composition & method & zone-centre LO phonon [cm⁻¹] \\
\hline
MnO (Fm-3m, rocksalt, 298 K) & experiment & 552 \\
MgO & experiment & 725 \\
GaAs (1e+18 carriers per cm³, n-type Si-doped, from surface depletion region) & experiment & 290 \\
CdS (E1, in the basal plane) & experiment & 304.6 \\
PbS & experiment & 223 \\
CaF2 (film, 460 nm layer on Si, 75 deg incidence; shifts with thickness) & experiment & 472 \\
GaN (F-43m, film, zincblende, low temperature, on GaAs(001), zero-pressure value from fit) & experiment & 743 \\
InP (F-43m, zincblende, 20 K) & experiment & 351 \\